KBr (fcc) by measurement -> density 2.8 g/cm³
BaY2F8 by measurement -> density 5.1 g/cm³